Researchers measured GaAs (F-43m, zincblende, direct, approximate, from emission photon energy) and found that its band gap is 1.4 eV.